{"formula": "Ta (for O, 873 to 1873 K)", "source": "measured", "activation energy of diffusion [kJ/mol]": 99.2}
{"formula": "SiC (lattice diffusion, for C)", "source": "measured", "activation energy of diffusion [kJ/mol]": 590.2}
{"formula": "Mo (Im-3m, bcc, for C)", "source": "measured", "activation energy of diffusion [kJ/mol]": 172}
{"formula": "Cu0.795Sn0.205 (polycrystal, δ, for Sn, 713 to 848 K)", "source": "measured", "activation energy of diffusion [kJ/mol]": 208.1}
{"formula": "Fe0.816Mn0.184 (for Fe, 1263 to 1513 K)", "source": "measured", "activation energy of diffusion [kJ/mol]": 282.2}
{"formula": "Cu0.855Sn0.145 (β, intrinsic diffusion coefficient, for Sn, 874 to 993 K)", "source": "measured", "activation energy of diffusion [kJ/mol]": 144}
{"formula": "Fe (Fm-3m, fcc (gamma), for Mn)", "source": "measured", "activation energy of diffusion [kJ/mol]": 282}
{"formula": "U (polycrystal, for U, 1073 to 1313 K)", "source": "measured", "activation energy of diffusion [kJ/mol]": 115.1}
{"formula": "Fe0.91V0.09 (polycrystal, for V, 1273 to 1723 K)", "source": "measured", "activation energy of diffusion [kJ/mol]": 236.1}
{"formula": "HoPO4 (I41/amd, zircon structure, 3He, synthetic, for He)", "source": "measured", "activation energy of diffusion [kJ/mol]": 116}
{"formula": "Fe (Fm-3m, γ (fcc), for Ni)", "source": "measured", "activation energy of diffusion [kJ/mol]": 282}
{"formula": "Ni0.507Co0.493 (for Co, 1383 to 1592 K)", "source": "measured", "activation energy of diffusion [kJ/mol]": 250.4}